The accepted value for the forbidden gap of KBa2SnS4Cl is about 2.3 eV. What is the forbidden gap of BaTa2O6? It is approximately 4.1 eV.